composition	Curie temperature (measured) [K]
Sr2CrMoO6 (B-site ordered perovskite)	473
CoFe2O4 (spinel)	793
NiPt (disordered, disordered, not corrected for demagnetisation)	98
Fe (Im-3m, α, bcc)	1033
Fe3Pt	425
La0.67Pb0.33MnO3	358
Yb2Ti2O7 (pyrochlore, approximate, first-order transition)	0.24
ErFe1.2Mn0.8 (Fd-3m, powder, C15 (MgCu2 type))	225
Ni (99.98% Ni)	626
Fe4(Fe(CN)6)3(H2O)14 (Prussian blue, deuterated)	5.6
Ba0.4La0.6CoO3	208
Na2Fe2F7 (weberite-derived)	84
SrRuO3	161
Ho (approximate value)	20
Ni (bulk)	627
Cu0.55Ni0.45 (annealed)	10
MnSi (P213, film, B20, highest among flash-lamp-annealed films on Si, raised above bulk value)	41
Ni2MnIn (L21)	314
SmOs2Zn20 (Fd-3m, CeCr2Al20 type, approximate value)	3
TbCo12B6 (R-3m)	154.4
Lu2V2O7 (Fd-3m, pyrochlore)	80
SmNi2.5Fe1.5B (polycrystal)	550
CuCr2Se4 (Fd-3m, spinel)	435
SmMn2Ge2 (antiferromagnetic between 64 and 196 K)	348
Tb0.2Y0.8Fe2 (approximate)	588
EuLiH3	38
NdGa	44
Co17Lu2	1202
GdPt2	20
LuFe10V2	483
NaNpO2SO4(H2O)	7.4
Dy (α′)	89